Experimental results

compound, source, unit cell
"Pb5Sb4S11 (α, boulangerite, monoclinic)", measured, c = 8.079 Å
"Sc4(P4O12)3 (I-43d, cubic, Al4(P4O12)3 type)", measured, a = 14.363 Å
BaY2F8 (monoclinic), measured, "a = 6.97 Å, b = 10.46 Å, c = 4.26 Å"
CdS (hP4), measured, a = 4.15 Å